Reported measurements

Cu | experimental | thermal conductivity 379 W/(m K)
MgAl2O4 (Fd-3m, spinel, 298 K) | experimental | thermal conductivity 14.6 W/(m K)
Al2O3 (ceramic, 99.5% purity, 300 K) | experimental | thermal conductivity 35 W/(m K)
Bi (R-3m, rhombohedral, along c, 298 K) | experimental | thermal conductivity 6.1 W/(m K)
Bi2Te3 (298 K) | experimental | thermal conductivity 2.5 W/(m K)
CaMgSi2O6 (diopside, 295 K) | experimental | thermal conductivity 5.76 W/(m K)
W (1473 K) | experimental | thermal conductivity 110 W/(m K)
Pu (293 K) | experimental | thermal conductivity 5.44 W/(m K)
V (800 K) | experimental | thermal conductivity 36 W/(m K)
Ba24Ga15Ge85 (Type III clathrate, n-type, approximate, reported as temperature-independent) | experimental | thermal conductivity 0.85 W/(m K)
TiN (ceramic, 298 K) | experimental | thermal conductivity 38 W/(m K)
Ti3AlC2 (P63/mmc, hexagonal) | experimental | thermal conductivity 27.5 W/(m K)
Ta (superconducting state; typical value, depends on purity and specimen size, 0.6 K) | experimental | thermal conductivity 3 W/(m K)
TaC (500 K) | experimental | thermal conductivity 40 W/(m K)
Cu0.787Ni0.213 (composition converted from wt%, 373 K) | experimental | thermal conductivity 40.6 W/(m K)
Zn (573 K) | experimental | thermal conductivity 100 W/(m K)